Measured properties

composition	formation enthalpy (measured) [kJ/mol]
ZrCl3 (BiI3 type)	-720
Y2O3 (cubic, 298 K)	-1905
KIO4 (298 K)	-461
MgBr2 (P-3m1, CdI2 type)	-524
Hg2Br2 (298 K)	-206.94
CuSO4(H2O) (P-1, 298.15 K)	-1085
CaFe2O4 (298 K)	-1530.9
PbBi4Te7 (298 K)	-253